GaP (film, deep donor, O on P site, ionization energy derived from Hall activation energy, for O) was studied experimentally, and its defect level below the conduction band equals 840 meV.
Si (double donor, singly ionized Te+ (A-center), excited-state offset from effective-mass theory added, for Te, 5 K) was studied experimentally, and its defect level below the conduction band equals 410.8 meV.